[lab-measured] Nb2O5 (approximate): band gap = 3.49 eV
[lab-measured] GaN (direct): band gap = 3.41 eV
[lab-measured] ZnBi2O6 (approximate, n-type conductor): band gap = 1.8 eV
[lab-measured] YTiO3 (perovskite, Mott insulator): band gap = 1.0 eV
[lab-measured] CdSe (298 K): band gap = 1.66 eV
[lab-measured] BN (hexagonal, nanosheets, approximate value): band gap = 5.9 eV
[lab-measured] VO2 (monoclinic, low-temperature insulating phase, approximate): band gap = 0.8 eV
[lab-measured] C (Fd-3m, diamond, indirect, 298 K): band gap = 5.4 eV
[lab-measured] Mg2Ge (298 K): band gap = 0.54 eV
[lab-measured] Ga0.29In0.71As (polycrystal, direct, n = 5e16 to 2.5e18 cm-3, photoconductivity, 300 K): band gap = 0.56 eV
[lab-measured] TlCl (cubic): band gap = 3.2 eV
[lab-measured] Rh2S3 (Pbcn, orthorhombic, thermal gap): band gap = 0.8 eV
[lab-measured] ZnSe (F-43m, zincblende, low temperature, from exciton spectra): band gap = 2.82 eV
[lab-measured] Ag2S (β, high-temperature phase, above 177 C): band gap = 0.4 eV
[lab-measured] Ag2O: band gap = 1.46 eV
[lab-measured] CuAl0.2Ga0.8Se2 (from A exciton series, wavelength-modulated reflectivity, 10 K): band gap = 1.95 eV
[lab-measured] In2Te3 (β, indirect, optical, 300 K): band gap = 1.02 eV
[lab-measured] Hg3In2Te6 (F-43m, defect zincblende, direct): band gap = 0.73 eV
[lab-measured] CuGa3S5 (amorphous, film, spray-pyrolysed): band gap = 1.8 eV
[lab-measured] ErSnTe2 (orthorhombic): band gap = 0.94 eV
[lab-measured] BeSe: band gap = 4.0 eV
[lab-measured] AlAs (indirect, X minimum, 298 K): band gap = 2.17 eV
[lab-measured] BaSnO3 (Pm-3m, cubic perovskite, La-doped): band gap = 3.1 eV
[lab-measured] Te (thermal gap, from temperature dependence of intrinsic concentration, parabolic bands, intrinsic carrier concentration, 300 K): band gap = 0.33 eV
[lab-measured] Al4SiO8 (mullite, electron energy loss): band gap = 7.7 eV
[lab-measured] BaCuSeF (P4/nmm, bulk, K-doped, 298 K): band gap = 3.0 eV
[lab-measured] Li2ZnGeS4 (β, monoclinic): band gap = 3.49 eV
[lab-measured] AgCd2GaSe4 (approximate value, 293 K): band gap = 1.7 eV
[lab-measured] ZnSe: band gap = 2.83 eV
[lab-measured] InP (direct, optical absorption, 298 K): band gap = 1.29 eV
[lab-measured] SrTiO3 (approximate, rounded value): band gap = 3.0 eV
[lab-measured] CuSnCrS4 (cubic): band gap = 0.9 eV